compound & method & spin-orbit splitting of the valence band [eV] \\
\hline
Kr (solid) & experiment & 0.64 \\
Cu2O (valence band doublet splitting, yellow and green series limits, 4.2 K) & experiment & 0.132 \\
GaN (F-43m, zincblende) & experiment & 0.015 \\
AgGaSe2 (I-42d, chalcopyrite, from observed A, B, C transitions via quasi-cubic model, 77 K) & experiment & 0.31 \\
InSb (1.5 K) & experiment & 0.81 \\
CsF & experiment & 0.1 \\
Si (Fd-3m, diamond, 1.8 K) & experiment & 0.0441 \\
InAs (F-43m, zincblende) & experiment & 0.41 \\
Ge & experiment & 0.295 \\
ZnSnP2 (I-42d, chalcopyrite, from observed transition splittings, crystal field separated) & experiment & 0.09 \\
GaAs (p-type, from Kane-theory analysis, 295 K) & experiment & 0.33 \\
HgTe & experiment & 1.05 \\
ZnTe (300 K) & experiment & 0.91 \\
GaP (100 K) & experiment & 0.08 \\
Cu2O (cubic, absolute value; inverted order, Γ7+ above Γ8+) & experiment & 0.13 \\
CdS (P63mc, wurtzite, 298 K) & experiment & 0.062 \\
RbI & experiment & 1.22 \\
Mg2Sn & experiment & 0.48 \\
KBr & experiment & 0.47 \\
Si (low temperature) & experiment & 0.045 \\
ZnTe & experiment & 0.9 \\
GaP (F-43m, zincblende) & experiment & 0.1 \\
GaP (low temperature) & experiment & 0.08 \\
AgGaTe2 (I-42d, chalcopyrite, from measured transition energies via quasicubic model, 300 K) & experiment & 0.85 \\